Reported measurements

composition	thermal conductivity (lab-measured) [W/(m K)]
SnSe0.97Te0.03 (total, p-type, Na-doped, approximate, 300 K)	1.5